formula	band gap (measured) [eV]
WSe2 (monolayer, 2H, direct, at K point)	2.2
CdS (film, cubic, undoped, electron beam evaporated)	2.43
Li2In2GeSe6	2.3
MoO3 (crystalline counterpart of passive film)	2.9
B4C (boron carbide, exact stoichiometry not stated; later revised value)	2.09
Cu3N (film, indirect, DC magnetron sputtered)	1.44
Sn38Sb8I8 (298 K)	0.4
LiGaSe2 (298 K)	3.65
AgGaSe2	1.8
Cs2Sb2Sn3S10 (monoclinic)	2.34
Ga0.17In0.83As0.34P0.66	1.14
SiC (β (cubic, diamond-type))	2.2